{"formula": "SiO2 (amorphous, bulk, 528 K)", "source": "lab-measured", "thermal conductivity [W/(cm K)]": 0.0165}
{"formula": "Ta (Im-3m, bcc, 293 K)", "source": "lab-measured", "thermal conductivity [W/(cm K)]": 0.545}
{"formula": "In (polycrystal, 250 K)", "source": "lab-measured", "thermal conductivity [W/(cm K)]": 0.87}
{"formula": "Mo2C (specimen found broken after test, 2376.5 K)", "source": "lab-measured", "thermal conductivity [W/(cm K)]": 0.374}